Laboratory data

In the laboratory, LaRhO3 (perovskite type) shows a unit cell of a = 3.94 Å. According to lab measurements, Fe8N (α'' (D2g)) has a unit cell of a = 5.72 Å, c = 6.29 Å. In the laboratory, NpTe (Fm-3m, NaCl type) shows a unit cell of a = 6.2 Å. In the laboratory, Li0.01Ca0.98Al0.6Ce0.01Si1.3N3 (orthorhombic) shows a unit cell of a = 9.79 Å, b = 5.65 Å, c = 5.06 Å. In the laboratory, Al(OH)3 (nordstrandite) shows a unit cell of c = 10.24 Å. In the laboratory, MoN (hexagonal) shows a unit cell of a = 5.72 Å, c = 5.61 Å. In the laboratory, Nb0.83Ti0.17 (cubic, arc-melted, annealed 600-750 C) shows a unit cell of a = 3.29 Å. According to lab measurements, Pb6KNa2Bi(PO4)6 (P63/m, apatite) has a unit cell of a = 9.72 Å, c = 7.15 Å. According to lab measurements, Ni12P5 (Ni12P5 LT, annealed at 850 C, multiphase sample) has a unit cell of a = 8.65 Å. In the laboratory, S (beta monoclinic) shows a unit cell of a = 11.04 Å, b = 10.98 Å, c = 10.92 Å. According to lab measurements, CaC2 (I4/mmm, I, tetragonal) has a unit cell of a = 3.89 Å, c = 6.38 Å. In the laboratory, (SnSe)1.15(V1.42Se2)4 (film, VSe2 sublattice of misfit layer compound) shows a unit cell of a = 3.4 Å. According to lab measurements, PdAl (Pm-3m, CsCl type (B2), high-temperature form) has a unit cell of a = 3.05 Å. In the laboratory, Ce2AlO3N (I4/mmm) shows a unit cell of a = 3.74 Å, c = 12.72 Å. According to lab measurements, BaCrO3 (P63/mmc, 4H) has a unit cell of a = 5.66 Å, c = 9.36 Å. According to lab measurements, La2Mo3O12 (defect scheelite, La2Mo3O12 type) has a unit cell of a = 17.01 Å, b = 11.95 Å, c = 16.09 Å. According to lab measurements, Ga6Pt (orthorhombic) has a unit cell of a = 15.98 Å, b = 12.06 Å, c = 8.88 Å. In the laboratory, MnFe2O4 (Fd-3m, powder, spinel, calcined at 900 C, in multiphase powder, 38 nm crystallites) shows a unit cell of a = 8.5 Å. In the laboratory, PrNiGe3 (SmNiGe3 type) shows a unit cell of a = 21.78 Å, b = 4.11 Å, c = 4.14 Å. In the laboratory, Th3B2C3 (P112/m setting, unique axis c) shows a unit cell of a = 3.7 Å, b = 9.15 Å, c = 3.77 Å. In the laboratory, Pb(Zn0.33Nb0.67)O3 (perovskite) shows a unit cell of a = 4.04 Å. In the laboratory, Cs2AgBi(NO2)6 (J2_1 or related) shows a unit cell of a = 11.21 Å. In the laboratory, Ca2Al(OH)6I(H2O)2 (R-3, iodoaluminate AFm) shows a unit cell of a = 5.77 Å, c = 26.54 Å. In the laboratory, YC1.3 (I-43d, Pu2C3 type, synthesised at 15-25 kbar, 1200-1450 C) shows a unit cell of a = 8.24 Å. According to lab measurements, EuGe2 (hexagonal) has a unit cell of a = 4.1 Å, c = 5 Å. According to lab measurements, AmCl3(H2O)6 (monoclinic hexahydrate) has a unit cell of a = 9.7 Å, b = 6.57 Å, c = 8.01 Å. According to lab measurements, La2.64Dy1.36Ge3S12 (trigonal) has a unit cell of a = 19.29 Å, c = 7.95 Å. In the laboratory, PbTe (298 K) shows a unit cell of a = 6.46 Å. In the laboratory, ZnS (F-43m, zinc blende, 300 K) shows a unit cell of a = 5.42 Å. According to lab measurements, CrO1.719F0.281 (P42/mnm, rutile) has a unit cell of a = 4.46 Å, c = 2.93 Å. According to lab measurements, BaGeF6 (TlSbF6 type) has a unit cell of a = 7.3 Å, c = 7.11 Å. According to lab measurements, Pb10(VO4)6F2 (P63/m, apatite) has a unit cell of a = 10.11 Å, c = 7.34 Å.